Measured properties

In the laboratory, GaAs (F-43m, zinc blende, 300 K) shows a unit cell of a = 5.654 Å.

According to lab measurements, In0.52Al0.48As has a unit cell of a = 5.868 Å.

In the laboratory, CaMg(PO4)F (isokite, A2/a setting) shows a unit cell of a = 6.909 Å, b = 8.746 Å, c = 6.518 Å.

In the laboratory, Cu0.3Zn0.7MgTiO4 (Fd-3m, powder, spinel) shows a unit cell of a = 8.437 Å.

In the laboratory, CeRu3B2 (P6/mmm, hexagonal CeCo3B2 type) shows a unit cell of c = 2.991 Å.

In the laboratory, ErH0.27 (775 K) shows a unit cell of a = 3.603 Å, c = 5.7 Å.

In the laboratory, ZrTiO1.92N1.23 (defect fluorite) shows a unit cell of a = 4.95 Å.

According to lab measurements, Cu20.3Zn14.9Sn9.4Ge5.5S3.6Se46.3 (film, average composition from EDS, Ge distribution inhomogeneous, 298 K) has a unit cell of a = 5.69 Å.

According to lab measurements, P2O5 (o'-(P2O5)∞ (orthorhombic)) has a unit cell of a = 9.193 Å, b = 4.89 Å, c = 7.162 Å.

According to lab measurements, HgBa2Ca2Cu3O8 (ceramic, Hg-1223, tetragonal, nominal composition, excess oxygen, minor impurity phases) has a unit cell of a = 3.851 Å, c = 15.813 Å.

In the laboratory, Tb3Ni13B2 (P6/mmm, 298 K) shows a unit cell of c = 10.893 Å.

In the laboratory, Si (powder, diffraction calibration standard) shows a unit cell of a = 5.43 Å.

In the laboratory, BiAl3(PO4)2(OH)6 (waylandite) shows a unit cell of c = 16.293 Å.

In the laboratory, TaCr2 (Fd-3m, MgCu2 type (C15), low-temperature form) shows a unit cell of a = 6.961 Å.

According to lab measurements, SmS0.45Sb0.55 (298 K) has a unit cell of a = 6.11 Å.

In the laboratory, Os2Ge3 (orthorhombic, Ru2Si3 type) shows a unit cell of a = 11.544 Å, b = 9.281 Å, c = 5.783 Å.

In the laboratory, CdDy4S7 (monoclinic) shows a unit cell of a = 12.86 Å, b = 3.84 Å, c = 11.5 Å.

In the laboratory, NOPtF6 (powder, cubic) shows a unit cell of a = 10.135 Å.

According to lab measurements, Ca2SiO4 (I4/mmm, α_HP) has a unit cell of a = 3.564 Å, c = 11.66 Å.

According to lab measurements, La (hexagonal ABAC, 298 K) has a unit cell of a = 3.77 Å.

In the laboratory, Sr4Ru3O10 (Ruddlesden-Popper type) shows a unit cell of a = 5.528 Å, b = 5.526 Å, c = 28.651 Å.

In the laboratory, TlBa2Eu1.5Ce0.5Cu2O9 (I4/mmm, Tl1222) shows a unit cell of a = 3.878 Å, c = 30.423 Å.

According to lab measurements, MnO2 (nsutite (γ-MnO2), natural, about 6-7% Mn2+ with OH) has a unit cell of a = 9.65 Å, c = 4.43 Å.

According to lab measurements, CuInTe2 (I-42d, chalcopyrite) has a unit cell of a = 6.161 Å.